composition	unit cell (lab-measured)
RbCl (Fm-3m, NaCl structure)	a = 6.57 Å
CsMnI3	a = 8.18 Å, c = 6.95 Å
Yb0.8Fe4Sb12 (filled skutterudite)	a = 9.15 Å
Mn0.75Zn0.25S (Fm-3m, rock-salt, prepared at 80 kbar and 1000 C)	a = 5.196 Å